Values from experiment

## Au2O3 (298 K)
Experimental results
formation enthalpy: -12.98 kJ/mol

## CsAlH4 (298 K)
Experimental results
formation enthalpy: -165 kJ/mol

## NiAl2O4 (cubic, 298 K)
Experimental results
formation enthalpy: -1939 kJ/mol

## CaAl2Si2O8 (anorthite, 298 K)
Experimental results
formation enthalpy: -4230.7 kJ/mol

## SiO2 (α quartz, 298.15 K)
Experimental results
formation enthalpy: -911 kJ/mol

## Na2Si2O5 (298 K)
Experimental results
formation enthalpy: -2398 kJ/mol

## LiCl(H2O) (tetragonal, 298 K)
Experimental results
formation enthalpy: -712.3 kJ/mol

## CdCl2 (298 K)
Experimental results
formation enthalpy: -389 kJ/mol

## YF3 (orthorhombic)
Experimental results
formation enthalpy: -1718 kJ/mol

## MnB (Pnma, orthorhombic, 298.15 K)
Experimental results
formation enthalpy: -75.3 kJ/mol

## VBr2 (298 K)
Experimental results
formation enthalpy: -347.5 kJ/mol

## TlCl (298 K)
Experimental results
formation enthalpy: -204.1 kJ/mol

## Al2O2(OH)2 (diaspore, 298 K)
Experimental results
formation enthalpy: -2004.1 kJ/mol

## MoO3
Experimental results
formation enthalpy: -754.3 kJ/mol

## LiF (298 K)
Experimental results
formation enthalpy: -612.5 kJ/mol

## Ba(CN)2
Experimental results
formation enthalpy: -200.4 kJ/mol

## MnO2 (pyrolusite, 298 K)
Experimental results
formation enthalpy: -520.9 kJ/mol

## BaO
Experimental results
formation enthalpy: -531 kJ/mol

## NiS (γ)
Experimental results
formation enthalpy: -77.8 kJ/mol

## Na2Se (298 K)
Experimental results
formation enthalpy: -341.4 kJ/mol

## Mn3Al2Si3O12 (spessartine, 298 K)
Experimental results
formation enthalpy: -5686.9 kJ/mol

## LiClO4 (298.15 K)
Experimental results
formation enthalpy: -381 kJ/mol

## CrO2 (tetragonal, 298 K)
Experimental results
formation enthalpy: -582.8 kJ/mol

## Ca2Fe5Si8O22(OH)2 (C2/m, Fe-tremolite, 298 K)
Experimental results
formation enthalpy: -10527 kJ/mol

## HgO (red, orthorhombic, 298.15 K)
Experimental results
formation enthalpy: -90.71 kJ/mol

## Na2MnO4 (298 K)
Experimental results
formation enthalpy: -1156 kJ/mol

## PbO (Pbcm, massicot (yellow), 298.15 K)
Experimental results
formation enthalpy: -218.3 kJ/mol

## LiH (fcc)
Experimental results
formation enthalpy: -90.5 kJ/mol

## CuZn
Experimental results
formation enthalpy: -23 kJ/mol

## Ag2ZnGeS4 (from equilibrium with GeS, Ge and ZnS, extrapolated from about 500 K, 298.15 K)
Experimental results
formation enthalpy: -448.9 kJ/mol

## (NH4)2CrO4 (298 K)
Experimental results
formation enthalpy: -1167.3 kJ/mol

## MnMoO4 (C2/m, 298 K)
Experimental results
formation enthalpy: -1192 kJ/mol